Experimental results

By experiment, one obtains for Zr0.57Rh0.43 (amorphous, as-prepared, not annealed) a superconducting temperature of 2.18 K.